Experimental results

When EuErCuTe3 (KZrCuS3 type, 293 K) is measured, the unit cell is a = 4.31 Å, b = 14.31 Å, c = 11.2 Å.

When (CaO)3(Al2O3)3.5(SiO2)3(P2O5)2(H2O)18 (P6/mmm, perhamite) is measured, the unit cell is a = 7.02 Å, c = 20.21 Å.

When Nb2O5 (H, 298 K) is measured, the unit cell is a = 21.16 Å.

When XeF3SbF6 (monoclinic) is measured, the unit cell is b = 15.56 Å.

Researchers measured Th3.6Np0.4(PO4)4P2O7 (powder) and found that its unit cell is a = 12.82 Å, b = 10.42 Å, c = 7.05 Å.

Researchers measured WBe20 (Fd-3m) and found that its unit cell is a = 11.66 Å.

When Nd2S3 (I-43d, γ, Th3P4-defect structure) is measured, the unit cell is a = 8.53 Å.

When MgNH4P3O9 (benitoite type) is measured, the unit cell is a = 6.7 Å, c = 9.83 Å.

Researchers measured CrS and found that its unit cell is a = 3.83 Å, b = 5.91 Å, c = 6.09 Å.

Researchers measured LaCO3F (powder, bastnäsite, 423 K) and found that its unit cell is a = 7.2 Å, c = 9.84 Å.

When BaCu2Si2O7 (polycrystal, scottyite) is measured, the unit cell is b = 13.18 Å.

Researchers measured C60 (1D orthorhombic polymer) and found that its unit cell is a = 9.1 Å, b = 9.83 Å, c = 14.72 Å.

Researchers measured Zn3BPO7 (β, hexagonal) and found that its unit cell is c = 13.03 Å.

When Ca5Si2O7(CO3)2 (tilleyite) is measured, the unit cell is a = 15.03 Å, b = 10.27 Å, c = 7.63 Å.

Researchers measured NaOH (B33) and found that its unit cell is a = 3.4 Å, b = 11.38 Å, c = 3.4 Å.

When Cu2Mg2(CO3)(OH)6(H2O)2 (callaghanite) is measured, the unit cell is a = 10.01 Å, b = 11.75 Å, c = 8.21 Å.

Researchers measured La0.5Ag0.5Fe12O19 (P63/mmc, magnetoplumbite, along a, 298 K) and found that its unit cell is a = 5.85 Å.

Researchers measured C (chaoite, hexagonal) and found that its unit cell is a = 8.95 Å, c = 14.08 Å.

When Ca2Si (PbCl2 type, Pbnm setting) is measured, the unit cell is a = 9 Å, c = 4.8 Å.

When Ca2Mg5Si8O22(OH)2 (tremolite) is measured, the unit cell is c = 5.26 Å.

When U (orthorhombic) is measured, the unit cell is a = 2.85 Å, b = 5.87 Å, c = 4.95 Å.

Researchers measured Y2Fe17C3 and found that its unit cell is a = 8.66 Å, c = 8.4 Å.

When NaAlSi3O8 (albite) is measured, the unit cell is a = 8.15 Å, b = 12.8 Å, c = 7.16 Å.

When P2O5 (R3c, metastable rhombohedral, hexagonal axes) is measured, the unit cell is a = 10.31 Å, c = 13.3 Å.

When LiPuF5 (I41/a, tetragonal) is measured, the unit cell is a = 14.67 Å, c = 6.48 Å.

When Er6FeGe2S14 (hexagonal) is measured, the unit cell is a = 9.64 Å, c = 5.84 Å.

When ZnSO4(H2O) (gunningite) is measured, the unit cell is a = 7.57 Å, c = 6.95 Å.

When Na3ScF6 (β, cryolite type) is measured, the unit cell is b = 5.81 Å, c = 8.12 Å.

When PbTiO3 (Pm-3m, cubic perovskite) is measured, the unit cell is a = 3.96 Å.

When CsMnF4(H2O)2 (refined in C2; C2/c also reported) is measured, the unit cell is a = 11.89 Å, b = 6.59 Å, c = 10.56 Å.

When Cs2NaTmCl6 (Fm-3m, powder, cubic elpasolite, 10 K) is measured, the unit cell is a = 10.61 Å.

Researchers measured FeTa2O6 (P42/mnm, tetragonal, FeTa2O6 type) and found that its unit cell is a = 4.72 Å, c = 9.2 Å.